Experiment gives VN (film, cubic, epitaxial (001) film on MgO) an elastic constant C12 of 135 GPa.

Experiments find that BaF2 (cubic, 293 K) has an elastic constant C12 of 41 GPa.